Laboratory data

compound & method & unit cell \\
\hline
BaFeSi4O10 (P4/ncc, gillespite) & experiment & a = 7.52 Å, c = 16.08 Å \\
Ba3NiNb2O9 (Pm-3m, cubic perovskite, simple perovskite cell with one ABO3 unit) & experiment & a = 4.07 Å \\
V & experiment & a = 3.04 Å \\
HgBa2Ca2Cu3O8 (P4/mmm, tetragonal, oxygen content 8+delta) & experiment & a = 3.85 Å, c = 15.82 Å \\
La2GaN3 (167 K) & experiment & a = 5.67 Å, b = 10.95 Å, c = 11.99 Å \\
GeO2 (α, quartz type (C8)) & experiment & a = 4.99 Å, c = 5.65 Å \\
WS2 (3R) & experiment & a = 3.16 Å, c = 18.45 Å \\
Nb5Si3 (α, tetragonal) & experiment & a = 6.57 Å \\
K2GaSb2 (orthorhombic) & experiment & a = 15.06 Å, b = 10.37 Å, c = 9.14 Å \\
Ba2NaTcO6 (cubic ordered perovskite) & experiment & a = 8.29 Å \\
CsAlSi2O6 (pollucite) & experiment & a = 13.7 Å \\
GeO2 (tetragonal) & experiment & a = 4.4 Å, c = 2.87 Å \\